Experimental results

Ba(Zn0.33Ta0.67)O3 (hexagonal ordered perovskite, Ba(Sr0.33Ta0.67)O3 structure) by measurement -> unit cell a = 5.78 Å, c = 7.1 Å
SrB5O7F3 by measurement -> unit cell a = 10.02 Å, b = 8.65 Å, c = 8.1 Å
Ni3Sn4 (Ni3Sn4 type) by measurement -> unit cell c = 5.21 Å
Ca10(PO4)6(OH)2 (apatite) by measurement -> unit cell a = 9.42 Å, c = 6.88 Å
YB6 (polycrystal) by measurement -> unit cell a = 4.1 Å
NH4FeBP2O8(OH) (monoclinic) by measurement -> unit cell c = 9.68 Å
NiFe1.5Cr0.5O4 (polycrystal, spinel, 298 K) by measurement -> unit cell a = 8.32 Å
Pb(Zn0.0667Nb0.1333Zr0.4Ti0.4)O3 (ceramic, tetragonal perovskite, doped with 0.5 wt% CoCO3) by measurement -> unit cell a = 4.01 Å, c = 4.05 Å
Ca8MgLa(PO4)7 (R3c, powder, whitlockite-related, Eu-doped sample, hexagonal axes) by measurement -> unit cell a = 10.39 Å, c = 37.23 Å
K1.46Sn3.09Bi7.45Se15 (monoclinic) by measurement -> unit cell a = 17.45 Å, b = 4.2 Å, c = 21.75 Å
K0.475Na0.475Li0.05Nb0.95Bi0.05O3 (ceramic, perovskite, monoclinic cell) by measurement -> unit cell a = 3.98 Å, b = 3.96 Å, c = 4 Å
NaCa2Mg2V3O12 (Ia-3d, garnet, melt composition, average along fiber) by measurement -> unit cell a = 12.47 Å
CrSbO4 (P42/mnm, rutile type) by measurement -> unit cell a = 4.58 Å, c = 3.04 Å
TaCo2 (Fd-3m, MgCu2 type (C15)) by measurement -> unit cell a = 6.76 Å
Ba2SiO4 (orthorhombic) by measurement -> unit cell b = 10.2 Å
Rb2Hg6S7 (tetragonal) by measurement -> unit cell a = 13.92 Å, c = 4.12 Å